Measured properties

compound & method & band gap [eV] \\
\hline
Ga0.66Al0.34As0.025Sb0.975 (film, p-type, heavily Ge-doped, LPE layer, 300 K) & experiment & 1.2 \\
InN (P63mc, wurtzite, recommended value, from Varshni fit, 0 K) & experiment & 0.69 \\
Ag2MnSnS4 (monoclinic) & experiment & 2.0 \\
C (indirect) & experiment & 5.5 \\